As measured, Cu (Grüneisen formula compared with measured resistivity, resistivity) is found to have a Debye temperature of 344 K.
As measured, VO is found to have a Debye temperature of 614 K.
As measured, Ar (solid, Debye fit where cv is half the Dulong-Petit value, calorimetric) is found to have a Debye temperature of 85 K.
BiOI (P4/nmm, matlockite (PbFCl type)) was studied experimentally, and its Debye temperature equals 146 K.
As measured, Xe (solid, calorimetric) is found to have a Debye temperature of 64 K.
YBa2Cu3O7 (C/T vs T^2 fit, T^2 = 40-100 K^2, Schottky part omitted, calorimetric) was studied experimentally, and its Debye temperature equals 410 K.
As measured, PtSb2 (approximate, n-type, n = 2.26e18 cm-3 at 77 K, calorimetric, 100 K) is found to have a Debye temperature of 280 K.
MgO (Fm-3m, rock salt, from elastic constants, Hill average, elastic, 300 K) was studied experimentally, and its Debye temperature equals 937.2 K.
Sb2Te3 (approximate value) was studied experimentally, and its Debye temperature equals 160 K.
As measured, NaBr (Fm-3m, NaCl type, diffraction, 298 K) is found to have a Debye temperature of 202 K.
As measured, AgCl (cubic) is found to have a Debye temperature of 161 K.
EuTe (Fm-3m, NaCl type, elastic) was studied experimentally, and its Debye temperature equals 189 K.